Reported measurements

Ni (LIGA electrodeposited, 400 um thick, 296 K) by measurement -> Young's modulus 201 GPa
Fe76P16C4Si2Al2 (amorphous) by measurement -> Young's modulus 103 GPa
Ti0.70Cr0.30N (film, vacuum-arc coating, 1.5 kV pulsed bias) by measurement -> Young's modulus 286 GPa
SiO2 (low cristobalite, 296 K) by measurement -> Young's modulus 65 GPa
SiC (ceramic) by measurement -> Young's modulus 453 GPa
Fe (Im-3m, bcc) by measurement -> Young's modulus 205.94 GPa
SiC (350 K) by measurement -> Young's modulus 428 GPa
Ni78Si10B12 (amorphous) by measurement -> Young's modulus 78.5 GPa
Co0.4930Al0.5030 (Pm-3m, polycrystal, B2, 998 K) by measurement -> Young's modulus 241 GPa
Ga2O3 (C2/m, β, thin suspended crystal) by measurement -> Young's modulus 261 GPa
Rh by measurement -> Young's modulus 387 GPa
Zn (polycrystal, textured rolled sheet, 0.28 mm thick, along rolling direction) by measurement -> Young's modulus 90.03 GPa
Th (polycrystal, 298 K) by measurement -> Young's modulus 78.16 GPa
Ag (whisker, 2-10 micron) by measurement -> Young's modulus 75.8 GPa
SiC (ceramic, hot-pressed, grade SiC-SC-1RN) by measurement -> Young's modulus 431 GPa
Si (Fd-3m, diamond) by measurement -> Young's modulus 160 GPa